Pb4Cu4Cl8(OH)8(H2O) (at 589 nm, cumengeite, in the basal plane) | experimental | refractive index 2.041
SiC (at 589 nm, α, in the basal plane) | experimental | refractive index 2.655
BaSO4 (average index, barytes or precipitated) | experimental | refractive index 1.64
MgSO3(H2O)3 (at 589 nm, orthorhombic, middle principal value) | experimental | refractive index 1.555
PbMoO4 (at 643.85 nm, in the basal plane, 292.65 K) | experimental | refractive index 2.3812
Fe3(PO4)2(H2O)8 (at 589 nm, vivianite, greatest principal value) | experimental | refractive index 1.639
AgI (at 589 nm, iodargyrite) | experimental | refractive index 2.21
SiO2 (at 589 nm, β-quartz, in the basal plane, 1038 K) | experimental | refractive index 1.5356
Au (at 400 nm, 298 K) | experimental | refractive index 1.66
NaClO3 (at 656 nm, cubic) | experimental | refractive index 1.5127
YVO4 (at 1064 nm, Nd-doped laser crystal, in the basal plane) | experimental | refractive index 1.9573
K2SeO4 (at 486 nm, orthorhombic, greatest principal value) | experimental | refractive index 1.5523
Cs2Fe(SO4)2(H2O)6 (at 589 nm, monoclinic, middle principal value) | experimental | refractive index 1.504
Na2K7Cl9 (at 589 nm, NaCl-KCl solid solution) | experimental | refractive index 1.5
CsBr (mid-IR optics) | experimental | refractive index 1.66
PbSe (Fm-3m, rock-salt) | experimental | refractive index 4.6
Ge (at 2480 nm) | experimental | refractive index 4.074
Na6(CO3)(SO4)2 (at 589 nm, burkeite, artificial material, least principal value) | experimental | refractive index 1.45
YbF2 (at 589 nm) | experimental | refractive index 1.618
(NH4)2Mg(SO4)2(H2O)6 (at 656.3 nm, boussingaultite, middle principal value) | experimental | refractive index 1.4705
NaAlSi2O6 (at 589 nm, jadeite) | experimental | refractive index 1.656
Pb5(AsO3)3Cl (P63/m, at 589 nm, finnemanite, in the basal plane) | experimental | refractive index 2.295
KRh(NH3)2(NO2)4(H2O)0.5 (at 589 nm, triclinic, greatest principal value) | experimental | refractive index 1.716
Pt(N2H4)2Cl2 (isomer with N2H4 trans to Cl, least principal value) | experimental | refractive index 1.745
BaTiO3 (perovskite, n0) | experimental | refractive index 2.4
(NPF2)3 (at 589 nm, along a axis, middle principal value) | experimental | refractive index 1.419
CsGd(SO4)2(H2O)4 (P21/c, at 665 nm, least principal value) | experimental | refractive index 1.532
ZnS (pigment average, visible) | experimental | refractive index 2.37
InP (at 589 nm) | experimental | refractive index 3.587
ZnCO3 (at 589 nm, trigonal, along c) | experimental | refractive index 1.62
PbWO4 (at emission maximum, 420-425 nm) | experimental | refractive index 2.2
KH2AsO4 (I-42d, least principal value) | experimental | refractive index 1.518